[lab-measured] Ba(Mg0.3333Ta0.6667)O3 (ceramic, at microwave frequencies): static permittivity = 25
[lab-measured] Al2O3: static permittivity = 10.13
[lab-measured] CsH3(SeO3)2 (triclinic, along c, 298 K): static permittivity = 30
[lab-measured] NaCl: static permittivity = 5.8
[lab-measured] Sm2O3 (film, cubic, thin film): static permittivity = 10
[lab-measured] CaTiO3 (ceramic, perovskite, at 10 kHz, sintered combustion-synthesised powder, 298 K): static permittivity = 152
[lab-measured] ZnSe (F-43m, sphalerite): static permittivity = 9.73
[lab-measured] BaMgF4 (constant strain, along c): static permittivity = 8.5
[lab-measured] ZrSiO4: static permittivity = 12.6
[lab-measured] Ga2O3 (C2/m, β, along perpendicular to (010), 298 K): static permittivity = 10.87
[lab-measured] Al2O3 (sapphire, at 220 GHz): static permittivity = 10
[lab-measured] K10Sr44Nb102O304 (single domain, at 15 kHz, along c, 295 K): static permittivity = 820
[lab-measured] Si4Al2O2N6 (ceramic, β): static permittivity = 7.4
[lab-measured] Pb0.988(Ti0.48Zr0.52)0.976Nb0.024O3 (ceramic, poled soft PZT): static permittivity = 1700
[lab-measured] NaNO3 (at 0.2 MHz, 292 K): static permittivity = 6.85
[lab-measured] SiO2 (amorphous, film, at 1 MHz, PECVD film, 3 at.% N): static permittivity = 4.6
[lab-measured] Ba4.2(Sm0.1Nd0.9)9.2Ti18O54 (ceramic, at 3.44 GHz): static permittivity = 88
[lab-measured] GdFeO3 (orthoferrite, at 305 GHz, along c, 300 K): static permittivity = 24.7
[lab-measured] Ba2CeV3O11 (ceramic, at microwave frequency): static permittivity = 13.8
[lab-measured] HfO2 (amorphous, film): static permittivity = 25
[lab-measured] NaVO3 (α, along Z): static permittivity = 17
[lab-measured] KAlSi3O8 (adularia, at 0.25 to 1 m wavelength, along b): static permittivity = 5.5
[lab-measured] Al2O3 (at 100 MHz, 773 K): static permittivity = 9.88
[lab-measured] Bi2TeO6 (ceramic, sintered in oxygen, microwave frequency): static permittivity = 56
[lab-measured] GaAs (cubic -43m, constant stress): static permittivity = 12.5
[lab-measured] Ba2Ti9O20 (ceramic, microwave, at 4.5 GHz): static permittivity = 40
[lab-measured] Sr0.88Ca0.12(Li0.22Nb0.66Ti0.12)O3 (ceramic, cubic perovskite, at 9 GHz): static permittivity = 45.8
[lab-measured] Ba2NaNb5O15 (small alternating voltage, along b, 298 K): static permittivity = 242
[lab-measured] ZnO (hexagonal, point group 6mm, along c): static permittivity = 8.8
[lab-measured] Bi3.99Ti2.98V0.02O12 (ceramic, at 1 MHz, 298 K): static permittivity = 138
[lab-measured] K0.5Bi0.5TiO3 (ceramic, at 10 kHz, lossy (tan delta 0.512), 298 K): static permittivity = 511
[lab-measured] La2CoTiO6 (ceramic, microwave frequency): static permittivity = 23